Experimental results

compound & method & bond length [Å] \\
\hline
Mn(HSeO4)2 (mean, O coordinated by one metal atom, not H-bonded, for Se-O) & experiment & 1.619 \\